CsOs2O6 (Fd-3m, β-pyrochlore) was studied experimentally, and its electron–phonon coupling constant equals 0.77.
Al (recommended thermodynamic lambda) was studied experimentally, and its electron–phonon coupling constant equals 0.43.
Zn (point-contact (transport-like) lambda, free-electron model) was studied experimentally, and its electron–phonon coupling constant equals 0.57.
Tl0.9Bi0.1 (tunnelling) was studied experimentally, and its electron–phonon coupling constant equals 0.78.
As measured, HfNbTaTiV (bcc, McMillan) is found to have an electron–phonon coupling constant of 0.67.
As measured, V3Ga (A-15, McMillan) is found to have an electron–phonon coupling constant of 1.17.
Hf (McMillan) was studied experimentally, and its electron–phonon coupling constant equals 0.34.
Nb0.6Re0.1Zr0.1Hf0.1Ti0.1 (Im-3m, bcc) was studied experimentally, and its electron–phonon coupling constant equals 0.7.